Values from experiment

compound & method & Curie temperature [K] \\
\hline
Gd5Ge2Si2 (given as magnetic transition temperature) & experiment & 276 \\
Gd6Fe23 (crystalline compound) & experiment & 659 \\
Fe (from power-law fit of hyperfine field) & experiment & 1042.9 \\
Zn0.8Mn0.2SnAs2 & experiment & 329 \\
LaNi4Fe (P6/mmm, onset of magnetic order) & experiment & 190 \\
Gd58Ni32B10 (amorphous, metallic glass) & experiment & 124 \\
TmTiO3 (Pnma) & experiment & 58 \\
GdIr2 (Fd-3m, C15) & experiment & 89 \\
ErAl2 & experiment & 14.5 \\
Sr2FeMoO6 (double perovskite) & experiment & 420 \\
Bi2FeMnO6 (double perovskite) & experiment & 440 \\
Er0.9Pr0.1 (polycrystal) & experiment & 20.7 \\
HoMo6S8 (onset of ferromagnetism at re-entrant return to normal state) & experiment & 0.6 \\
Ca2FeMoO6 & experiment & 365 \\
Co0.509Al0.491 & experiment & 13 \\
Y3Fe5O12 (ferrimagnet) & experiment & 560 \\
Fe0.65Co0.35 & experiment & 1210 \\
Co0.5Cu0.5Rh2S4 (approximate) & experiment & 100 \\
Mn3.5Co0.5N (Pm-3m, powder, antiperovskite, paramagnetic to ferrimagnetic transition; antiferromagnetic below 256 K) & experiment & 400 \\
Eu2PdSi3 (ordering of Eu R1 sites; R2 sites order near 10 K) & experiment & 40 \\
ErCo0.3Al1.7 & experiment & 24 \\
La0.67Ba0.33Mn0.95Ti0.05O3 (film, tetragonal perovskite, 97 nm epitaxial film strained on SrTiO3(001), tangent method at 0.01 T) & experiment & 234 \\
ZnMnF6 & experiment & 9.5 \\